| compound | cohesive energy [kJ/mol], measured |
|---|---|
| V (enthalpy of atomization from standard state, 298 K) | 515 |